Laboratory data

[measured] CuBiS2 (Pnma, emplectite, for Bi-S): bond length = 2.55 Å